Measured properties

Cu (hard drawn, 293 K) was studied experimentally, and its resistivity equals 1.8 μΩ cm.

As measured, TiC (298 K) is found to have a resistivity of 105 μΩ cm.

As measured, Rb (Im-3m, A2, 273 K) is found to have a resistivity of 12 μΩ cm.

As measured, TiSi2 (film, thin film from cosputtered alloy) is found to have a resistivity of 25 μΩ cm.

Zn (293 K) was studied experimentally, and its resistivity equals 5.9 μΩ cm.

As measured, Re (hcp, along c, 1600 K) is found to have a resistivity of 81 μΩ cm.

As measured, Fe (Im-3m, α, bcc, electrical conductivity, 293 K) is found to have a resistivity of 9.7 μΩ cm.

Fe (bcc) was studied experimentally, and its resistivity equals 10 μΩ cm.

As measured, Ag0.2972Pd0.7028 (400 K) is found to have a resistivity of 42 μΩ cm.

Au0.2648Pd0.7352 (350 K) was studied experimentally, and its resistivity equals 27 μΩ cm.

As measured, WSi2 (bulk material, depends strongly on preparation) is found to have a resistivity of 55 μΩ cm.

As measured, Sc (P63/mmc, hcp, 299 K) is found to have a resistivity of 61 μΩ cm.

As measured, Cr (conductivity, ideal phonon-limited part, 300 K) is found to have a resistivity of 13 μΩ cm.